Experiment gives SiO2 (at 336564 nm, quartz, far infrared) a refractive index of 2.1.
Experiments find that Zn0.73Mg0.16Mn0.08Fe0.99(SO4)2.04(OH)0.82(H2O)7 (P21/c, at 589 nm, zincobotryogen, natural crystal, microprobe composition, greatest principal value) has a refractive index of 1.6.
Experiment gives Ni (at 546 nm, 49.75° angle of incidence, magneto-optic measurement, 298 K) a refractive index of 1.6.
Experiments find that K3MoCl6 (N'p, least principal value) has a refractive index of 1.7.
Experiment gives SiO (film, at 1550 nm) a refractive index of 1.9.
Experiments find that Si (film, at 500 nm, evaporated) has a refractive index of 4.3.
Experiments find that MgSiO3 (at 589 nm, enstatite, middle principal value) has a refractive index of 1.6.
Experiments find that Al2O3 (R-3c, at 589 nm, corundum, greatest principal value) has a refractive index of 1.8.
Experiment gives ZnSe (at 10000 nm, cubic) a refractive index of 2.4.
Experiments find that CoCO3 (at 589 nm, in the basal plane, 298 K) has a refractive index of 1.9.
Experiment gives SiO2 (amorphous, at 589 nm, silica glass made at normal pressure) a refractive index of 1.5.
Experiment gives MgF2 (at 3000 nm, in the basal plane) a refractive index of 1.4.
Experiment gives CdS (P63mc, at 589 nm, wurtzite, along c) a refractive index of 2.5.
Experiment gives Si (at 2200 nm) a refractive index of 3.4.
Experiment gives Si (amorphous, at 20830 nm) a refractive index of 3.6.
Experiments find that CaCO3 (at 431 nm, calcite, along c) has a refractive index of 1.5.
Experiments find that ZnS (IR window material) has a refractive index of 2.2.
Experiments find that K2PdCl4 (P4/mmm, at 589 nm, tetragonal, in the basal plane) has a refractive index of 1.7.
Experiment gives LiNbO3 (greatest principal value) a refractive index of 2.2.
Experiment gives ZrSiO4 (I41/amd, at 589 nm, zircon (high type), along c) a refractive index of 2.
Experiments find that NaNO2 (at 435.8 nm, greatest principal value) has a refractive index of 1.7.
Experiments find that PbF2 has a refractive index of 1.8.
Experiment gives MgF2 (film, evaporated coating) a refractive index of 1.4.
Experiments find that AlN (at 250 nm, in the basal plane, 300 K) has a refractive index of 2.4.
Experiments find that BaB2O4 (at 532 nm, in the basal plane) has a refractive index of 1.7.
Experiments find that Mg5(PO4)2(CO3)(OH)2(H2O)4.5 (P21/c, at 589 nm, kovdorskite, least principal value) has a refractive index of 1.5.
Experiments find that Si (at 500 nm) has a refractive index of 4.3.
Experiment gives Ca2SiO4 (P21/c, at 589 nm, β, greatest principal value) a refractive index of 1.7.
Experiments find that KB5O8(H2O)4 (at 400 nm, along b, 298 K) has a refractive index of 1.4.
Experiments find that ZnO (film, at 695 nm, c-axis textured sol-gel film, 298 K) has a refractive index of 1.9.
Experiment gives CdTe (at 10000 nm, 298 K) a refractive index of 2.7.
Experiment gives AlN (film, at 633 nm, sputtered at 800 W) a refractive index of 2.1.